Laboratory data

| formula | linear thermal expansion coefficient [10⁻⁶/K], measured |
|---|---|
| TaC | 6.48 |
| Si3N4 (298 to 773 K) | 2.11 |
| Ca0.5Sr0.5Zr4P6O24 (ceramic, undried, sintered twice at 1773 K, 293 to 1073 K) | 1.52 |
| Ag (Fm-3m, fcc, 273 to 373 K) | 19.68 |